Laboratory data

Ge (interstitial solute, for Li) by measurement -> activation energy of diffusion 0.52 eV
Cu (mono-vacancy contribution, from analysis of several experimental data sets, for Cu) by measurement -> activation energy of diffusion 2.1 eV